Reported measurements

## Si (Fd-3m, diamond, along [111])
Measured results
Young's modulus: 187 GPa

## Fe (whisker, along whisker axis)
Measured results
Young's modulus: 200 GPa

## C (diamond)
Measured results
Young's modulus: 1030 GPa

## Co (polycrystal, sintered and forged, 99.9% Co, 1173 K)
Measured results
Young's modulus: 144.16 GPa

## Hf2SnC (polycrystal)
Measured results
Young's modulus: 237 GPa

## Y
Measured results
Young's modulus: 65 GPa

## Si (Fd-3m, diamond, along [111], 298 K)
Measured results
Young's modulus: 190 GPa

## ZrNiSn (polycrystal, half-Heusler, hot-pressed)
Measured results
Young's modulus: 187.7 GPa

## Pt0.552Rh0.448 (30 wt% Rh, 298 K)
Measured results
Young's modulus: 277.7 GPa

## Ag (film, RF magnetron sputtered)
Measured results
Young's modulus: 70 GPa

## B (whisker, along its axis)
Measured results
Young's modulus: 350 GPa

## ZrC (carbon-deficient, C/Zr 0.94-0.89, 298 K)
Measured results
Young's modulus: 407 GPa

## C (amorphous, film, diamond-like carbon, hydrogen-free, deposited at 1e-5 Pa)
Measured results
Young's modulus: 650 GPa

## As2S3 (amorphous, glass)
Measured results
Young's modulus: 15.8 GPa

## Al (polycrystal, quasistatic, commercial heat-exchanger material, 525 K)
Measured results
Young's modulus: 66 GPa

## Al6Si2O13 (ceramic, mullite, approximate)
Measured results
Young's modulus: 230 GPa

## FeAl (ordered body centered cubic)
Measured results
Young's modulus: 260.4 GPa

## SiO2 (quartz)
Measured results
Young's modulus: 95 GPa

## Cu (electrolytic tough pitch, commercial purity, 298 K)
Measured results
Young's modulus: 115 GPa

## Si3N4 (ceramic, sintered)
Measured results
Young's modulus: 310.3 GPa

## Au (293 K)
Measured results
Young's modulus: 73 GPa

## Pt (polycrystal, drawn, 298 K)
Measured results
Young's modulus: 155.08 GPa

## SiO2 (amorphous, fused silica)
Measured results
Young's modulus: 72.9 GPa

## ZrCoSb (polycrystal, half-Heusler)
Measured results
Young's modulus: 207 GPa

## SiC (ceramic)
Measured results
Young's modulus: 360 GPa

## Mo (Im-3m, bcc, 298 K)
Measured results
Young's modulus: 335 GPa

## NaCl (rocksalt, 298 K)
Measured results
Young's modulus: 37 GPa

## BN (ceramic, hexagonal, hot-pressed, perpendicular to pressing direction, 973 K)
Measured results
Young's modulus: 3.4 GPa

## AlN (ceramic)
Measured results
Young's modulus: 269 GPa

## TiC (fcc)
Measured results
Young's modulus: 470 GPa

## Si3N4 (ceramic, 0% porosity)
Measured results
Young's modulus: 320 GPa

## V3Si
Measured results
Young's modulus: 213 GPa